Measurements on Pd yield a heat of fusion of 17 kJ/mol.
Measurements on K yield a heat of fusion of 2.3 kJ/mol.
By experiment, one obtains for FeCl3 a heat of fusion of 38 kJ/mol.
By experiment, one obtains for BaSO4 a heat of fusion of 41 kJ/mol.
Measurements on Sb2O3 (valentinite) yield a heat of fusion of 54 kJ/mol.
By experiment, one obtains for Ti a heat of fusion of 14 kJ/mol.
Measurements on CoCl2 yield a heat of fusion of 45 kJ/mol.
By experiment, one obtains for HCl (solid) a heat of fusion of 2.1 kJ/mol.
By experiment, one obtains for Mg2Cu a heat of fusion of 36 kJ/mol.
Measurements on B2O3 (α (hexagonal)) yield a heat of fusion of 22 kJ/mol.
Measurements on BeO yield a heat of fusion of 71 kJ/mol.
By experiment, one obtains for TiBr4 a heat of fusion of 13 kJ/mol.
By experiment, one obtains for B2Cl4 a heat of fusion of 11 kJ/mol.
Measurements on Si yield a heat of fusion of 51 kJ/mol.
By experiment, one obtains for BaBr2 a heat of fusion of 32 kJ/mol.
By experiment, one obtains for Nd (bcc) a heat of fusion of 7.1 kJ/mol.
By experiment, one obtains for MgSiO3 a heat of fusion of 75 kJ/mol.
Measurements on NaClO3 yield a heat of fusion of 21 kJ/mol.
By experiment, one obtains for Sn (I41/amd, β (white tin)) a heat of fusion of 7.1 kJ/mol.
By experiment, one obtains for SbF3 a heat of fusion of 23 kJ/mol.
By experiment, one obtains for Cu2O (cuprite) a heat of fusion of 65 kJ/mol.
By experiment, one obtains for Zn (marked uncertain) a heat of fusion of 7.4 kJ/mol.
Measurements on CaSiO3 (pseudowollastonite, approximate value) yield a heat of fusion of 56 kJ/mol.
Measurements on Al (fcc) yield a heat of fusion of 11 kJ/mol.
By experiment, one obtains for Ge (Fd-3m, diamond) a heat of fusion of 35 kJ/mol.
Measurements on NaHSO4 yield a heat of fusion of 10 kJ/mol.
Measurements on NaClO3 yield a heat of fusion of 22 kJ/mol.
Measurements on SnCl2 yield a heat of fusion of 15 kJ/mol.
Measurements on Na2S yield a heat of fusion of 30 kJ/mol.
By experiment, one obtains for Cs2MoO4 (hexagonal) a heat of fusion of 32 kJ/mol.
By experiment, one obtains for H2SeO4 (P212121, orthorhombic) a heat of fusion of 14 kJ/mol.
Measurements on Ne (Fm-3m, fcc) yield a heat of fusion of 0.33 kJ/mol.